Gap
- cobalt triantimonide (CoSb3): 0.23 eV
- RhAsSb: 0.4 eV